Ta3Au is a metal (E_g = 0 eV). Bi2InTaO7 is characterized by a band gap of 2.81 eV.